formula & method & defect level above the valence band [eV] \\
\hline
InP (for Cd) & experiment & 0.057 \\